composition	band gap (measured) [eV]
Mn2V2O7 (film)	1.6
SiC (15R, indirect, exciton gap (exciton binding energy not added), 4.2 K)	3.0
Rb3Sb (p-type)	1.0
GaP (zincblende, indirect, 0 K)	2.4
InAs (0 K)	0.4
GaN (direct, approximate, 300 K)	3.5
PbI2 (hexagonal, direct, 300 K)	2.3
SiO2	8.5
Fe2O3 (α)	2.1
Ag2Te (α, monoclinic)	0.1
Si (Fd-3m, diamond, indirect, 4 K)	1.2
ZrO2 (298 K)	6.0
SiC (8H, indirect, exciton energy gap (exciton binding energy not added), low temperature, optical absorption and luminescence)	2.8
Zn0.68Cd0.32Se0.62Te0.38 (film, low temperature, epitaxial layer, photocurrent spectra)	2.0
InSe (293 K)	1.2
La3TaO7 (weberite-type orthorhombic)	4.6
CuBi2O4	1.7
InN (film, two-dimensional, about 1 nm or less, intercalated under graphene, scanning tunnelling spectroscopy)	2.0
InP (extrapolated to 0 K, optical measurements, 0 K)	1.4
BiCuSeO (P4/nmm, ZrSiCuAs type, indirect)	0.8
Cs1.1Sn1.9Bi7.9Se14	0.4
YVO4 (I41/amd)	3.8
TiO2 (pure)	3.2
Pb5Sb4S11 (synthetic material)	1.4
Cu2ZnGeS4	2.2
Tb2GeSe5	2.0
Na2Hg3Si2S8 (tetragonal)	2.9
CdTe (low temperature)	1.6
NaSb (P21/c, monoclinic, approximate)	0.8
TlSe (tetragonal, indirect, optical absorption)	0.7
CsPb0.4Sn0.6I2.4Br0.6 (perovskite)	1.4
TiO2 (film)	3.5